The band gap is 0 eV for Pd2HfAl and 0 eV for SrPd2P2.